Values from experiment

formula, source, static permittivity
"LiNbO3 (trigonal, clamped, along c)", measured, 29
"Na6Mo11O36 (ceramic, γ, at 9.764 GHz, sintered at 510 °C)", measured, 9.9
InSb (low temperature), measured, 18
"Li2B4O7 ((110)-cut, <001>-propagating SAW substrate)", measured, 9.5
"BaTiO3 (tetragonal perovskite, along a)", measured, 3770
"SiO2 (quartz, static, in the basal plane)", measured, 4.4
"BeO (ceramic, at 1 MHz)", measured, 6.7
"CaF2 (fluorite, at radio frequency)", measured, 6.6
"NH4H2PO4 (along a, 155 K)", measured, 90
Si (high-resistivity substrate), measured, 12
"LiTaO3 (Y cut, Z propagation, surface-wave orientation)", measured, 47
"Pb(Mg0.24Nb0.48Ti0.28)O3 (perovskite, 3m, eps11 = eps22, constant stress, [111]-poled single-domain, perpendicular to poling, in the basal plane, 298 K)", measured, 4980
"BaTiO3 (tetragonal, constant stress, engineered neutral domains, domain size 100 um, along [111], 298 K)", measured, 1980
"Pb((Mg0.3333Nb0.6667)0.4Ti0.352Zr0.248)O3 (ceramic, perovskite, Sm-doped)", measured, 4090
"HgS (cinnabar, in the basal plane, 298 K)", measured, 18
"InSb (F-43m, zinc blende, 300 K)", measured, 18
"Bi12GeO20 (clamped, component 11, 298 K)", measured, 38
"BN (ceramic, at 8.52 GHz, 298 K)", measured, 4.4
PbSn0.28Ti0.52Mg0.0667Nb0.1333O3 (ceramic), measured, 1100
"ZnO (P63mc, wurtzite, along c)", measured, 8.8
"RbI (at 5 K or lower, 5 K)", measured, 4.5
ZnTiO3 (microwave dielectric resonator), measured, 19
"BaTi0.4Ga0.3Nb0.3O3 (ceramic, microwave frequency)", measured, 66
"BaTiO3 (ceramic, undoped, approximate, 298 K)", measured, 1500